Reported measurements

Measurements on Ca6.4(H0.6Si2O7)2(OH)2 (killalaite, average over silicate tetrahedra, for Si-O) yield a bond length of 1.6 Å.